Laboratory data

Q: What Curie temperature has been measured for Mn4N (ε, nearly stoichiometric sample, exact N content uncertain)?
A: 748 K.

Task: give the experimental result for Nd0.5Sr0.5MnO3 (approximate; ferromagnetic metal only between this and 160 K).
Answer: Curie temperature 255 K